Li3P (P63/mmc, Na3As type) by measurement -> unit cell a = 4.26 Å, c = 7.58 Å
Mg5Hg3 (P63/mcm, Mn5Si3 type) by measurement -> unit cell a = 8.26 Å
LiVO2 (R-3m, 298 K) by measurement -> unit cell a = 2.83 Å, c = 14.87 Å
CaSO4(H2O)0.5 (bassanite, 298 K) by measurement -> unit cell a = 12.032 Å, b = 6.927 Å, c = 12.671 Å